| composition | elastic constant C44 [GPa], experimental |
|---|---|
| TiO2 (P42/mnm, rutile, 298 K) | 124 |